InP was studied experimentally, and its Knoop hardness equals 5.4 GPa. As measured, SiC (ceramic, hot pressed, under 0.1% porosity, 298 K) is found to have a Knoop hardness of 25 GPa. TiB2 (ceramic, commercial pressure-assisted densified, 40 N load) was studied experimentally, and its Knoop hardness equals 16.8 GPa. As measured, MoSi2 (tetragonal) is found to have a Knoop hardness of 14.2 GPa. NbB2 (hexagonal) was studied experimentally, and its Knoop hardness equals 24.5 GPa. As measured, SiC (ceramic, 2.5 wt% AlN additive, hot pressed 2100 C, mixed polytypes) is found to have a Knoop hardness of 19.8 GPa. As measured, BN (F-43m, polycrystal, cubic, sintered single-phase compact) is found to have a Knoop hardness of 44 GPa. ZrO2 (Fm-3m, fluorite) was studied experimentally, and its Knoop hardness equals 12 GPa. SiO2 (quartz) was studied experimentally, and its Knoop hardness equals 8.4 GPa. B6O was studied experimentally, and its Knoop hardness equals 30 GPa. As measured, SiC (ceramic, 3.1 wt% Al2O3 additive, hot pressed 2000 C, mixed polytypes) is found to have a Knoop hardness of 20 GPa.